Measured properties

Fe3O4 (polycrystal, magnetite, 298 K) | measured | thermal conductivity 5.1 W/(m K)
TiO2 (P42/mnm, rutile, in the basal plane, 20 K) | measured | thermal conductivity 690 W/(m K)
Li (bcc) | measured | thermal conductivity 84.8 W/(m K)
SiC (ceramic, sintered with Al2O3 additive, commercial beta-SiC powder, 1273 K) | measured | thermal conductivity 41 W/(m K)
Al2O3 (hexagonal) | measured | thermal conductivity 42 W/(m K)
Cr | measured | thermal conductivity 94 W/(m K)
Cu (273 K) | measured | thermal conductivity 405 W/(m K)
Al6Si2O13 (ceramic, mullite, 3-10% porosity, 373 K) | measured | thermal conductivity 5.4 W/(m K)
SiC (ceramic) | measured | thermal conductivity 268 W/(m K)
Pb (223 K) | measured | thermal conductivity 35.7 W/(m K)
Fe (Armco, 99.92% pure, 1073 K) | measured | thermal conductivity 29.075 W/(m K)
C (amorphous, 300 K) | measured | thermal conductivity 1.6 W/(m K)
SiC (ceramic, dense sintered, 973 K) | measured | thermal conductivity 77 W/(m K)
U (polycrystal, orthorhombic, 298 K) | measured | thermal conductivity 26.7 W/(m K)
NaAlSi3O8 (albite, average of literature measurements, mostly 20-35 C, 298 K) | measured | thermal conductivity 2.2 W/(m K)
TiN | measured | thermal conductivity 28.84 W/(m K)
Nb0.34Ti0.66 (4.2 K) | measured | thermal conductivity 0.12 W/(m K)
TiB2 (ceramic, hot-pressed at 1700 °C, no additive, 298 K) | measured | thermal conductivity 68.2 W/(m K)
Fe (293 K) | measured | thermal conductivity 72.7 W/(m K)
Pb0.98Na0.02Te (lattice part, 298 K) | measured | thermal conductivity 2.83 W/(m K)
BeO (ceramic, sample density 2.8 g/cm3, approximate, 373 K) | measured | thermal conductivity 210 W/(m K)
Si (diamond cubic) | measured | thermal conductivity 138.5 W/(m K)
LuAlO3 (Pnma, perovskite, undoped, average of literature values, 298 K) | measured | thermal conductivity 11 W/(m K)
Pb (473 K) | measured | thermal conductivity 31 W/(m K)
Mg (573 K) | measured | thermal conductivity 146 W/(m K)
Ni0.78Cr0.22 (80 Ni, 20 Cr, taken as weight percent, 873 K) | measured | thermal conductivity 22.5 W/(m K)
Ta (at STP) | measured | thermal conductivity 54 W/(m K)
Nd0.273Y2.727Al5O12 (ceramic, 9.1 at.% Nd-doped YAG) | measured | thermal conductivity 9 W/(m K)
U (298.15 K) | measured | thermal conductivity 25 W/(m K)
BAs (cubic, seeded chemical vapor transport crystal, not defect-free, 298 K) | measured | thermal conductivity 351 W/(m K)
Pb (73 K) | measured | thermal conductivity 43.3 W/(m K)
Be (polycrystal, vacuum hot-pressed, hot extruded, 700 K) | measured | thermal conductivity 106 W/(m K)